## LaAlO3
Measured results
band gap: 5.8 eV

## AlN (direct)
Measured results
band gap: 6.12 eV

## Gd2Cl3 (electrical measurements)
Measured results
band gap: 0.85 eV

## Li2ZnSnS4 (orthorhombic)
Measured results
band gap: 2.87 eV

## Al2Se3 (α)
Measured results
band gap: 3.1 eV

## InP (cubic, direct, fit extrapolated to 0 K, 0 K)
Measured results
band gap: 1.42 eV

## SnO2 (bulk)
Measured results
band gap: 3.6 eV

## Mg2SiO4 (Pnma, forsterite)
Measured results
band gap: 8.4 eV

## InSb (direct, 298 K)
Measured results
band gap: 0.16 eV

## CdS (direct, 300 K)
Measured results
band gap: 2.48 eV

## AgGaGeS4
Measured results
band gap: 2.8 eV

## CdGeP2 (I-42d, chalcopyrite, quoted for Mn-doped material)
Measured results
band gap: 1.72 eV